Experiments find that Zn0.9Sn0.1CFe3 (antiperovskite, approximate) has a Curie temperature of 300 K.

Experiment gives MnCr2O4 (Fd-3m, spinel) a Curie temperature of 42 K.

Experiments find that CoS2 has a Curie temperature of 121 K.

Experiments find that GdFe0.37Al1.63 has a Curie temperature of 132 K.

Experiments find that LaMnO3.12 (perovskite, approximate, cation-deficient) has a Curie temperature of 170 K.

Experiment gives Er0.4Ho0.6Rh4B4 (polycrystal) a Curie temperature of 3.45 K.

Experiment gives TmAl2 (powder, approximate; onset of collinear ferromagnetic phase) a Curie temperature of 4 K.

Experiments find that CuFeGaO4 (slowly cooled) has a Curie temperature of 409 K.